Values from experiment

Cr2B (tetragonal) by measurement -> resistivity 52 μΩ cm
Ca70Mg30 (amorphous) by measurement -> resistivity 44 μΩ cm
Cu (ideal resistivity, 77 K) by measurement -> resistivity 0.19 μΩ cm
Mn (I-43m, α, 273 K) by measurement -> resistivity 138 μΩ cm
Ag0.297Pd0.703 (30 wt% Ag, 350 K) by measurement -> resistivity 41.3 μΩ cm
Li (bcc, 298 K) by measurement -> resistivity 9 μΩ cm
MoSi2 (tetragonal, 298 K) by measurement -> resistivity 25 μΩ cm
Ta2N (hexagonal, thin-film material) by measurement -> resistivity 220 μΩ cm